Measured properties

| formula | saturation magnetostriction [10⁻⁶], experimental |
|---|---|
| Mn1.04Zn0.22Fe1.82O4 (spinel, along [111]) | 3 |
| Fe0.412Ni0.588 (polycrystal, 60 wt% Ni) | 25 |
| Ni77.1Mn22.7 (polycrystal, slowly cooled, ordered, 290 K) | 1.8 |
| Mn1.05Fe1.95O4 (Fd-3m, spinel, along [111], 293 K) | 4 |
| Fe3Al (approximate value) | 37 |
| CoFe2O4 (cobalt ferrite, along [100]) | -515 |
| Ni93.0Co0.4V6.4 (polycrystal, 90 K) | -11.5 |
| Fe60Co8Zr10Mo5W2B15 (amorphous, bulk metallic glass, annealed 300 s at 800 K) | 14 |
| Fe0.711Co0.289 (polycrystal, at 900 Oe) | 35 |
| Fe0.83Ga0.17 (polycrystal, zone-melted 40 mm rod, along rod axis, poor <001> texture, no prestress) | 70 |
| Li0.5Fe2.5O4 (inverse spinel, disordered, along [100], 77 K) | -42 |
| Fe94Al6 (along [100]) | 29 |
| Li0.5Fe2.5O4 (Fd-3m, polycrystal, spinel, 298 K) | -8 |
| Fe40Ni40B20 (amorphous, 298 K) | 14 |
| Ni (Fm-3m, fcc, along [111], 298 K) | -24.3 |
| Ni80Pd20 (polycrystal, 290 K) | -39 |